## Ag0.9952Sn0.0048 (polycrystal, for Ag, 973 to 1123 K)
Measured results
diffusion prefactor D0: 0.13 cm²/s